{"formula": "PtI3 (average, Pt(IV) site, for Pt-I)", "source": "measured", "bond length [Å]": 2.685}
{"formula": "LaB3O6 (C2/c, shortest, for La-O)", "source": "measured", "bond length [Å]": 2.46}
{"formula": "MnBr2 (CdX2 type (layered), for Mn-Br)", "source": "measured", "bond length [Å]": 2.727}
{"formula": "MgNH4PO4(H2O)6 (Pmn21, struvite, P-O(1), for P-O)", "source": "measured", "bond length [Å]": 1.534}
{"formula": "As (crystalline, for As-As)", "source": "measured", "bond length [Å]": 2.51}
{"formula": "UOs2Si2 (I4/mmm, ThCr2Si2 type, for U-Os)", "source": "measured", "bond length [Å]": 3.179}
{"formula": "U2N3 (Ia-3, bixbyite, U(2) site, mean over 6 neighbours, for U-N)", "source": "measured", "bond length [Å]": 2.3}
{"formula": "Na2Tl (oC48, for Na-Tl)", "source": "measured", "bond length [Å]": 3.13}
{"formula": "Fe4N (Pm-3m, γ', for Fe-Fe)", "source": "measured", "bond length [Å]": 2.68}
{"formula": "GeTe (crystalline, approximate value, for Ge-Te)", "source": "measured", "bond length [Å]": 3}
{"formula": "La (P63/mmc, α, hcp, for La-La, 293 K)", "source": "measured", "bond length [Å]": 3.74}
{"formula": "Re (close-packed hexagonal, for Re-Re, 298 K)", "source": "measured", "bond length [Å]": 2.74}
{"formula": "MnU6 (tI28, for U-U)", "source": "measured", "bond length [Å]": 2.68}
{"formula": "K2SrCu(NO2)6 (long bond of Jahn-Teller elongated octahedron, for Cu-N)", "source": "measured", "bond length [Å]": 2.31}
{"formula": "Zr2(OH)2(SO4)3(H2O)4 (bridging hydroxyl, shortest, for Zr-O)", "source": "measured", "bond length [Å]": 2.09}
{"formula": "MnF4 (shortest (terminal) of three M-X distances in the MX6 octahedron, for Mn-F)", "source": "measured", "bond length [Å]": 1.7}